Experimental results

Q: What unit cell has been measured for GaSe (P63/mmc, β (GaS type), β assignment uncertain)?
A: c = 15.92 Å.

Q: What unit cell has been measured for Yb5ErCl13?
A: a = 41.44 Å, b = 6.54 Å, c = 7 Å.

Task: give the experimental result for ZrC0.6 (298 K).
Answer: unit cell a = 4.68 Å

Task: give the experimental result for ThPdAl (P-62m, Fe2P type, along a).
Answer: unit cell a = 7.26 Å

Q: What unit cell has been measured for (NH4)2PdCl4 (tetragonal)?
A: a = 7.21 Å, c = 4.25 Å.

Q: What unit cell has been measured for Pb9As13S28 (liveingite, monoclinic)?
A: c = 7.92 Å.

Q: What unit cell has been measured for CeO2 (cubic)?
A: a = 5.41 Å.

Q: What unit cell has been measured for SrY2Se4 (CaFe2O4 type)?
A: a = 12.49 Å, b = 14.88 Å, c = 4.15 Å.

Task: give the experimental result for Cu0.5Mn1.5SnS4.
Answer: unit cell a = 10.44 Å

Q: What unit cell has been measured for HoAl (polycrystal, DyAl type)?
A: a = 5.8 Å, b = 11.34 Å, c = 5.62 Å.

Task: give the experimental result for Sr2CoTiO6 (I4/m, double perovskite).
Answer: unit cell a = 5.52 Å, c = 7.8 Å

Task: give the experimental result for GeS (orthorhombic).
Answer: unit cell a = 4.29 Å, b = 10.42 Å

Q: What unit cell has been measured for CuTi (P4/nmm, B11)?
A: a = 3.12 Å, c = 5.92 Å.

Q: What unit cell has been measured for Ge4Sb2Te7 (cubic)?
A: a = 5.99 Å.

Q: What unit cell has been measured for Ni2MnGa (tetragonal martensite, axes of the cubic L21 cell, 4.2 K)?
A: a = 5.92 Å, c = 5.57 Å.

Q: What unit cell has been measured for LiSrAlF6 (P-31c)?
A: a = 5.07 Å, c = 10.19 Å.